formula & method & isomer shift [mm/s] \\
\hline
MgO (Fe(III) impurity in MgO, relative to alpha-Fe, for Fe) & experiment & 0.34 \\
Fe3C (Pnma, θ, relative to metallic iron, for Fe) & experiment & 0.19 \\
H2TeO3 (vs 125I/Cu source, for Te, 80 K) & experiment & 1.3 \\
RuO2 (relative to Ru metal, for Ru, 4.2 K) & experiment & -0.22 \\
K2PtCl6 (relative to platinum metal, for Pt, 4.2 K) & experiment & -0.22 \\
Ca2.5Ce0.5Zr2Fe3O12 (garnet, relative to alpha-Fe, octahedral site, for Fe, 298 K) & experiment & 0.439 \\
Fe2O3 (maghemite, relative to Fe foil, for Fe, 4.2 K) & experiment & 0.442 \\
FeCl2(H2O)4 (against stainless steel source at room temperature, for Fe, 77 K) & experiment & 1.45 \\